Reported measurements

Experiment gives SiO2 (amorphous, fused silica, 298 K) a band gap of 9.0 eV.
Experiments find that ZnTe (0 K) has a band gap of 2.4 eV.
Experiment gives Al0.72Ga0.28N (film, direct, extrapolated from squared intensity, EELS) a band gap of 5.0 eV.
Experiments find that ZnO (Al-doped n-type, approximate) has a band gap of 3.3 eV.
Experiment gives CoSb2.94Bi0.06 (approximate thermal gap from intrinsic resistivity above 500 K, assuming Eg/2kT, resistivity vs temperature) a band gap of 0.3 eV.
Experiments find that Nd2O3 has a band gap of 4.8 eV.
Experiment gives CeO2 (Fm-3m, fluorite) a band gap of 3.2 eV.
Experiment gives InP (cubic, 298 K) a band gap of 1.4 eV.
Experiments find that As2Te3 (monoclinic) has a band gap of 0.9 eV.
Experiment gives GaAs0.8P0.2 (approximate value) a band gap of 1.7 eV.
Experiments find that C (diamond, 298 K) has a band gap of 5.3 eV.
Experiments find that Bi2MoO6 (photocatalyst sample) has a band gap of 2.7 eV.